Experimental results

## Pb5Sb6S14 (incongruent)
Experimental results
melting point: 590 °C

## VN (Fm-3m, B1)
Experimental results
melting point: 2177 °C

## HgIn2Te4 (congruent)
Experimental results
melting point: 708 °C

## SbSn (β, incongruent)
Experimental results
melting point: 425 °C

## Ag2S
Experimental results
melting point: 835 °C

## Y3Al5O12 (Ia-3d, garnet)
Experimental results
melting point: 1970 °C

## InAs2S3Te (incongruent)
Experimental results
melting point: 325 °C

## Pt0.756Pd0.244 (15 wt% Pd)
Experimental results
melting point: 1750 °C

## W3Ru2
Experimental results
melting point: 2300 °C

## Cu (polycrystal, annealed, oxygen-free high-conductivity copper)
Experimental results
melting point: 1083 °C

## Cs2ZrCl6
Experimental results
melting point: 805 °C

## TiN
Experimental results
melting point: 3220 °C

## HCl(H2O)2 (solid)
Experimental results
melting point: -18 °C

## Tl4SnS3 (tetragonal, reported as congruent)
Experimental results
melting point: 350 °C

## LaS (Fm-3m, NaCl type)
Experimental results
melting point: 2325 °C

## PbTb2Te4 (incongruent)
Experimental results
melting point: 1125 °C